Values from experiment

Task: give the experimental result for NpOs2 (Fd-3m, cubic Laves phase (MgCu2 type)).
Answer: unit cell a = 7.528 Å

Task: give the experimental result for NdN.
Answer: unit cell a = 5.15 Å

Task: give the experimental result for AgBiS2 (P-3m1, hexagonal, low-temperature AgBiSe2 type, 298 K).
Answer: unit cell a = 4.07 Å, c = 19.06 Å

Task: give the experimental result for CeNi5 (P6/mmm, D2d).
Answer: unit cell a = 4.879 Å, c = 3.994 Å

Q: What unit cell has been measured for SrFe12O19?
A: a = 5.876 Å.

Q: What unit cell has been measured for SnBi6Te10 (trigonal, along a)?
A: a = 4.391 Å.

Q: What unit cell has been measured for BaFe12O19 (powder, combustion-synthesised fine powder, ODH fuel)?
A: a = 5.93 Å, c = 23.27 Å.

Q: What unit cell has been measured for CeRhSi3 (I4mm, BaNiSn3 type)?
A: c = 9.738 Å.

Q: What unit cell has been measured for SmNi2B2C (I4/mmm, 298 K)?
A: a = 3.62 Å.

Task: give the experimental result for TiO2 (I41/amd, powder, anatase, sol-gel, annealed at 673 K, 15 nm crystallites).
Answer: unit cell a = 3.772 Å, c = 9.482 Å

Q: What unit cell has been measured for NaClO4 (NaCl type (radical centres), high-temperature form, above 308 C)?
A: a = 7.08 Å.

Q: What unit cell has been measured for Pb7Sb8S19 (heteromorphite)?
A: a = 13.628 Å, b = 11.943 Å, c = 21.285 Å.